As measured, SiO2 ((10-10) face, quartz, fracture surface energy, may include dissipation) is found to have a surface energy of 1.03 J/m².
Ni ((100) face, 1490 K) was studied experimentally, and its surface energy equals 1.821 J/m².
As measured, CaCO3 (R-3c, (10-11) face, calcite, 298 K) is found to have a surface energy of 0.347 J/m².
As measured, CaF2 ((111) face, 77 K) is found to have a surface energy of 0.5 J/m².
As measured, NaCl ((100) face, NaCl structure) is found to have a surface energy of 0.3 J/m².
MgO ((100) face, fracture energy) was studied experimentally, and its surface energy equals 1.2 J/m².
As measured, NaCl (Fm-3m, (100) face, NaCl structure) is found to have a surface energy of 0.31 J/m².
As measured, MgO (Fm-3m, (001) face, periclase, in liquid N2, recalculated from original data, 77 K) is found to have a surface energy of 1.5 J/m².
As measured, Ge ((111) face, 1209 K) is found to have a surface energy of 0.76 J/m².
MgO (approximate mean effective surface energy to initiate cleavage, pre-cracked and tested at -196 C, 77 K) was studied experimentally, and its surface energy equals 1.2 J/m².
As measured, MgO (fracture surface energy of cleavage plane, in vacuum, 98 K) is found to have a surface energy of 1.6 J/m².
SiO2 ((10-10) face, quartz, fracture surface energy) was studied experimentally, and its surface energy equals 1.03 J/m².
GaP ((110) face) was studied experimentally, and its surface energy equals 1.5 J/m².
LiF ((100) face, 77 K) was studied experimentally, and its surface energy equals 0.34 J/m².
As measured, C ((0001) face, graphite, basal plane, approximate) is found to have a surface energy of 0.11 J/m².
As measured, Al2Si2O5(OH)4 (kaolinite, basal face, in dry atmosphere) is found to have a surface energy of 0.25 J/m².
As measured, MgO (experimental) is found to have a surface energy of 1.2 J/m².
CaF2 (in liquid nitrogen, 77 K) was studied experimentally, and its surface energy equals 0.5 J/m².
NaCl (in liquid nitrogen, 77 K) was studied experimentally, and its surface energy equals 0.3 J/m².
As measured, NaCl (in air) is found to have a surface energy of 0.3 J/m².
As measured, KCl ((001) face, extrapolated to 0 K, 0 K) is found to have a surface energy of 0.11 J/m².
Si ((111) face, fracture energy) was studied experimentally, and its surface energy equals 1.2 J/m².
C (Fd-3m, (111) face, diamond, cleavage plane) was studied experimentally, and its surface energy equals 5.5 J/m².
As measured, CaCO3 (R-3c, calcite, natural cleavage plane, cracked and tested in liquid nitrogen) is found to have a surface energy of 0.23 J/m².
C (Fd-3m, (111) face, diamond, cleavage energy, natural diamond) was studied experimentally, and its surface energy equals 5.5 J/m².
As measured, KCl ((100) face, in air, 298 K) is found to have a surface energy of 0.11 J/m².